Laboratory data

Sn2S3 (S 2p3/2, surface-cleaned, for S) | measured | core-level binding energy 161.49 eV
Ag (N2 (4p1/2), for Ag) | measured | core-level binding energy 62 eV
V2O5 (film, V 2p, oxide formed on Zr-V-N film worn at 500 C, approximate, for V) | measured | core-level binding energy 516.8 eV
Pd0.138Ag0.862 (3d5/2, for Ag) | measured | core-level binding energy 367.8 eV
Cu(NO3)2 (2p3/2, for Cu) | measured | core-level binding energy 935.5 eV
Co2P (2p3/2, for P) | measured | core-level binding energy 129.4 eV
K3Fe(CN)6 (2p3/2, for Fe) | measured | core-level binding energy 710 eV
Au (4f7/2, surface atoms, for Au) | measured | core-level binding energy 83.6 eV
GaN (film, (0001) face, N 1s, C 1s at 284.8 eV, p-type Mg-doped, no acid cleaning, for N) | measured | core-level binding energy 397.1 eV
Co (film, 2p3/2, C 1s at 284.6 eV, 0.6 nm layer at MgO/Co interface, for Co) | measured | core-level binding energy 777.9 eV
Ag0.75Au0.25 (4f5/2, for Au) | measured | core-level binding energy 87.7 eV
Nb2O5 (Nb 4p, for Nb) | measured | core-level binding energy 35 eV